Values from experiment

In the laboratory, EuFe0.6Co0.4O3 shows a Néel temperature of 405 K.

According to lab measurements, YbCu3Al2 has a Néel temperature of 2 K.

According to lab measurements, Pr0.65Ca0.28Sr0.07MnO3 (zero field) has a Néel temperature of 160 K.

According to lab measurements, PbCrO3 has a Néel temperature of 250 K.

According to lab measurements, Gd2Br2C2 has a Néel temperature of 30 K.

In the laboratory, Au4Cr (approximate) shows a Néel temperature of 380 K.

In the laboratory, Fe0.67Co0.33Cl2(H2O)2 shows a Néel temperature of 15.4 K.

In the laboratory, (NH4)2IrCl6 (face-centered cubic) shows a Néel temperature of 2.15 K.

According to lab measurements, NpPt3 has a Néel temperature of 30 K.

According to lab measurements, PrBa2Cu3O6.93 (powder, Cu sublattice ordering) has a Néel temperature of 330 K.

In the laboratory, Mn3GaN0.66 (perovskite, on heating, first-order transition) shows a Néel temperature of 514 K.

In the laboratory, TmNi2B2C shows a Néel temperature of 1.5 K.